Values from experiment

## Si (fit where Cv is about half the Dulong-Petit value, calorimetric)
Lab-measured results
Debye temperature: 625 K

## Na0.62WO3 (cubic, Hill average of single-crystal elastic constants, elastic, 508 K)
Lab-measured results
Debye temperature: 591.5 K